Measured properties

Measurements on GaSe (12R) yield a unit cell of a = 3.75 Å, c = 95.64 Å.
Measurements on Fe23Yb6 (Fm-3m, Mn23Th6 type) yield a unit cell of a = 11.95 Å.
By experiment, one obtains for Tl2NaBi(NO2)6 (J2_1 or related) a unit cell of a = 11.03 Å.
Measurements on Nb6W8O39 (P-4m2) yield a unit cell of a = 12.13 Å, c = 3.94 Å.